Laboratory data

| compound | refractive index, experimental |
|---|---|
| Ca4Si3O9(OH)2 (at 589 nm, foshagite, least principal value) | 1.594 |
| CaF2 (at 4000 nm) | 1.4 |